Measured properties

When Ag (fcc) is measured, the shear modulus is 28.6 GPa.